Values from experiment

Q: What static permittivity has been measured for PbNb2O6 (ceramic, commercial transducer ceramic, may be modified)?
A: 300.

Task: give the experimental result for La0.85Mg0.275Ti0.725O3 (ceramic, at 4.8 GHz).
Answer: static permittivity 42